Values from experiment

## NaAlSi2O6(H2O) (Ia-3d, at 589 nm, analcime)
Lab-measured results
refractive index: 1.482

## K2Cu(SO4)2(H2O)6 (P21/c, at 589 nm, cyanochroite, middle principal value)
Lab-measured results
refractive index: 1.4864

## K2Cr2O7 (at 589 nm, triclinic, least principal value)
Lab-measured results
refractive index: 1.7202

## As2S3 (amorphous, at 8000 nm)
Lab-measured results
refractive index: 2.4